Measured properties

According to lab measurements, AlSb (with InAs, AlSb's edge is higher) has a size of the valence band offset of 0.16 eV.

In the laboratory, HfO2 (film, with Si, Si's edge is higher) shows a size of the valence band offset of 3.25 eV.

In the laboratory, In0.53Ga0.47As (with In0.52Al0.48As, In0.53Ga0.47As's edge is higher) shows a size of the valence band offset of 0.2 eV.

In the laboratory, ZnSe (with Si) shows a size of the valence band offset of 1.35 eV.

According to lab measurements, CdS (with Ge, Ge's edge is higher, 298 K) has a size of the valence band offset of 1.4 eV.

In the laboratory, HfO2 (plasma oxidation of Hf, with GaN, HfO2's edge is higher) shows a size of the valence band offset of 0.1 eV.

In the laboratory, CdS (CdS(0001) film on WSe2(0001), with WSe2, WSe2's edge is higher) shows a size of the valence band offset of 0.6 eV.

According to lab measurements, GaAs ((100) face, As-rich initial GaAs surface, sputter-annealed, with Ge) has a size of the valence band offset of 0.66 eV.

In the laboratory, HfO2 (film, ALD oxide, strained InGaAs on GaAs, with In0.25Ga0.75As, In0.25Ga0.75As's edge is higher) shows a size of the valence band offset of 2.74 eV.

In the laboratory, Al2O3 (film, ALD Al2O3, with Al0.25Ga0.75N) shows a size of the valence band offset of 0.9 eV.

In the laboratory, GaAs (approximate value, with HfO2, GaAs's edge is higher) shows a size of the valence band offset of 2 eV.

In the laboratory, Si (superclean thermal oxide about 2 nm, annealed in H2/Ar at 450 C for 30 min, with SiO2) shows a size of the valence band offset of 4.7 eV.

In the laboratory, ZnSe ((001) face, Se-rich interface, MBE-grown on GaAs, with GaAs) shows a size of the valence band offset of 0.58 eV.

According to lab measurements, Ga2O3 (film, MBE film, with GaAs, GaAs's edge is higher) has a size of the valence band offset of 2.6 eV.

In the laboratory, CdTe (film, zincblende, textured CdTe(111) film on WSe2(0001), with WSe2, CdTe's edge is higher) shows a size of the valence band offset of 0.32 eV.

In the laboratory, ZrO2 (with Si0.75Ge0.25) shows a size of the valence band offset of 3.13 eV.

In the laboratory, AlAs ((100) face, epitaxial heterostructure, from AlxGa1-xAs/GaAs studies, with GaAs) shows a size of the valence band offset of 0.55 eV.

In the laboratory, ZnTe (with Si) shows a size of the valence band offset of 0.85 eV.

According to lab measurements, Ga0.51In0.49P (with GaAs, GaAs's edge is higher) has a size of the valence band offset of 0.28 eV.

In the laboratory, GaAs (with Ge) shows a size of the valence band offset of 0.42 eV.

According to lab measurements, ZnSe (film, (001) face, Se-treated GaAs surface, stoichiometric interface (Ga/As ratio 1), with GaAs) has a size of the valence band offset of 0.6 eV.

In the laboratory, GaN (film, GaN grown on InN, strained overlayer, with InN, InN's edge is higher) shows a size of the valence band offset of 0.59 eV.

According to lab measurements, Ge (with ZnSe, Ge's edge is higher) has a size of the valence band offset of 1.52 eV.

In the laboratory, GaN (film, with Cu2O) shows a size of the valence band offset of 2.5 eV.

According to lab measurements, SiO2 (amorphous, with Si) has a size of the valence band offset of 4.4 eV.

According to lab measurements, InAs ((110) face, amorphous Ge overlayer, with Ge) has a size of the valence band offset of 0.33 eV.

According to lab measurements, AlN (film, ECR MBE film, with GaN, GaN's edge is higher) has a size of the valence band offset of 0.8 eV.

In the laboratory, Al2O3 (film, ALD Al2O3 on PLD film, type I, with (Al0.2Ga0.8)2O3, (Al0.2Ga0.8)2O3's edge is higher) shows a size of the valence band offset of 0.23 eV.

In the laboratory, ZnSe (approximate value, type-II alignment, with BeTe, BeTe's edge is higher) shows a size of the valence band offset of 1 eV.

In the laboratory, ZnTe (Si overlayer on f substrate, with Si, Si's edge is higher) shows a size of the valence band offset of 0.85 eV.

In the laboratory, InN (P63mc, wurtzite, corrected for strain-induced piezoelectric fields, with GaN, InN's edge is higher) shows a size of the valence band offset of 1.05 eV.

According to lab measurements, LaScO3 (film, with Si, Si's edge is higher) has a size of the valence band offset of 2.5 eV.